Laboratory data

| compound | unit cell, experimental |
|---|---|
| U(BO3)2 | a = 12.504 Å, b = 4.183 Å, c = 10.453 Å |
| MgCrF6 (R-3, LiSbF6 type) | a = 5.091 Å |
| MgV2O4 (Fd-3m, spinel) | a = 8.416 Å |
| Sr(Na0.5Re0.5)O3 (Fm-3m, (NH4)3FeF6 type) | a = 8.13 Å |
| S4N4HFeCl4 | a = 8.038 Å, b = 10.039 Å, c = 15.077 Å |
| K2Sn(OH)6 (R-3, Na2Sn(OH)6 type) | a = 6.54 Å |
| NONbF6 (cubic) | a = 10.22 Å |
| SmOBr | a = 3.95 Å, c = 7.909 Å |
| Ti3Se4 (Cr3Se4 type) | a = 6.4 Å |
| AgAlP2Se6 (monoclinic, cell setting with beta = 107.2 deg) | c = 7.028 Å |
| Nb0.737Sn0.263 (Pm-3n, powder, A15, annealed at 700 C and quenched) | a = 5.286 Å |
| Ce2Mn7Al10 (R-3m, Th2Zn17 type) | a = 8.85 Å, c = 12.95 Å |
| N2 (β (hexagonal), 39 K) | a = 4.04 Å, c = 6.6 Å |
| AmF4 (monoclinic) | a = 12.49 Å |
| HBr(H2O)2 (83 K) | a = 4.164 Å, b = 12.422 Å, c = 6.946 Å |
| Al0.4Zn0.6 (β, fcc) | a = 3.991 Å |
| Sr2CdGe2OS6 (tetragonal) | c = 6.198 Å |
| Fe3O4 (Fd-3m, magnetite) | a = 8.391 Å |
| MoS2 (R3m, 3R-MoS2 type) | a = 3.166 Å |
| Ni3Pb2S2 (rhombohedral (shandite)) | c = 13.626 Å |
| V (polycrystal, wire, before zinc uptake) | a = 3.028 Å |
| MnO (Fm-3m, NaCl type) | a = 4.425 Å |
| BaTiO3 (P4mm, tetragonal, 293 K) | a = 3.986 Å, c = 4.026 Å |
| BeAl2O4 (Cr-doped (alexandrite)) | a = 9.404 Å, b = 5.476 Å, c = 4.427 Å |
| Pu (β, body-centred monoclinic, 423 K) | a = 9.227 Å |
| PtBe12 (I4/mmm, ThMn12 type) | a = 7.237 Å, c = 4.252 Å |
| LiFePO4 (olivine) | a = 10.33 Å, b = 6.01 Å, c = 4.7 Å |
| MoS2 (R3m, 3R, natural 2H+3R mixed-polytype sample) | a = 3.164 Å, c = 18.364 Å |
| (La0.93Eu0.07)2O2SO4 (powder, monoclinic) | a = 14.246 Å, b = 4.255 Å, c = 8.332 Å |
| LiCoO2 (R-3m, alpha-NaFeO2 type) | a = 2.816 Å, c = 14.056 Å |
| MgSiO3 (clinoenstatite) | a = 9.618 Å, b = 8.828 Å, c = 5.186 Å |
| ErCr3S6 (orthorhombic) | a = 12.74 Å |